Measured properties

[measured] Pd (298 K): Vickers hardness = 55 kgf/mm²
[measured] Ag2Se (naumannite, natural mineral, mean): Vickers hardness = 148 kgf/mm²
[measured] Ag (Fm-3m, fcc, annealed): Vickers hardness = 24 kgf/mm²
[measured] Rh (99.6% purity, vacuum annealed 1.5 h at 1600 C, 873 K): Vickers hardness = 81 kgf/mm²